The forbidden gap of Zn4B6O13 is approximately 5.8 eV. GaFeO3 has a forbidden gap of 2.7 eV. The forbidden gap of V2O5 is about 2.24 eV. WO3 is known to have a forbidden gap of about 2.7 eV.